Measured properties

## Al2O3 (corundum, synthetic)
Measured results
density: 4 g/cm³

## Ni2Si
Measured results
density: 7.44 g/cm³

## Ca5Mn(Si3O9)2 (P-1, dalnegorskite, natural sample, some Fe on Mn site)
Measured results
density: 3.02 g/cm³

## ZnBr2 (rhombic, 298 K)
Measured results
density: 4.201 g/cm³

## Ti5O9 (triclinic)
Measured results
density: 4.31 g/cm³

## KY(WO4)2 (wolframite type)
Measured results
density: 6.56 g/cm³

## Cu2BaGeS4 (trigonal, calculated from X-ray cell)
Measured results
density: 4.43 g/cm³

## CaF2 (Fm-3m, fluorite, specific gravity)
Measured results
density: 3.2 g/cm³

## RhSb3
Measured results
density: 7.96 g/cm³

## Al2O3 (polycrystal, α, sintered fibre, 99.9% Al2O3)
Measured results
density: 3.9 g/cm³

## CdO (298 K)
Measured results
density: 8.1 g/cm³

## NiS (millerite)
Measured results
density: 5.3 g/cm³

## Be (polycrystal, commercial sheet)
Measured results
density: 1.85 g/cm³

## K2Mg(SeO4)2(H2O)6 (monoclinic)
Measured results
density: 2.365 g/cm³

## CsHf2(PO4)3 (directly measured density)
Measured results
density: 4.87 g/cm³

## (NH4)4UO2(CO3)3(H2O)2 (monoclinic, 298 K)
Measured results
density: 2.773 g/cm³